Values from experiment

When CuTeI (orthorhombic, superstructure cell) is measured, the unit cell is a = 24.26 Å, b = 24.29 Å, c = 14.61 Å.